Values from experiment

- Ge (n-type, 20 ohm cm, at 61 GHz, 77 K): static permittivity (measured) 16
- Ba3MgTa2O9 (ceramic, complex perovskite, microwave frequency): static permittivity (measured) 25
- SiO2 (amorphous, at 1 kHz, 473 K): static permittivity (measured) 4
- Zn1.6Ti0.4Zr0.2Fe0.8O4 (α): static permittivity (measured) 38